Experimental results

[experimental] BaNa2Nb5O14F (P4/mbm, tetragonal): unit cell = a = 12.369 Å, c = 3.928 Å
[experimental] Bi2Sm2Ti3O12 (I4/mmm, Aurivillius): unit cell = a = 3.796 Å, c = 32.71 Å
[experimental] Cs3CoCl5 (I4/mcm): unit cell = a = 9.232 Å, c = 14.554 Å
[experimental] Cu8Bi12S22 (hodrushite): unit cell = a = 27.205 Å, b = 3.927 Å, c = 17.575 Å
[experimental] GdFeO3 (orthorhombic perovskite, GdFeO3 type, nonstandard setting, c longest): unit cell = a = 5.349 Å, b = 5.609 Å, c = 7.669 Å
[experimental] PbCa9(PO4)6(OH)2 (P63/m, apatite): unit cell = a = 9.468 Å, c = 6.925 Å
[experimental] Ca2Sb (I4/mmm): unit cell = a = 4.67 Å
[experimental] RbCd4Ga5S12 (hexagonal axes, rhombohedral): unit cell = a = 13.826 Å, c = 9.349 Å
[experimental] TiIr3 (Pm-3m, AuCu3 type): unit cell = a = 3.858 Å
[experimental] Fe0.34Co0.66 (Im-3m, film, bcc, epitaxial on GaAs(001), above 4 monolayers): unit cell = a = 2.87 Å
[experimental] Nb5Cu4Si4 (I4/m, tetragonal): unit cell = a = 10.191 Å, c = 3.6 Å
[experimental] Li0.5MgMn1.5O4 (Fd-3m, powder, spinel, nominal composition): unit cell = a = 8.279 Å
[experimental] YbGaCuO4 (R-3m, (1,1)-type): unit cell = a = 3.46 Å
[experimental] AgFe3(SO4)2(OH)6 (argentojarosite, synthetic): unit cell = c = 16.564 Å
[experimental] CoAsS (P213, cobaltite): unit cell = a = 5.58 Å
[experimental] SrCd (cubic): unit cell = a = 4.003 Å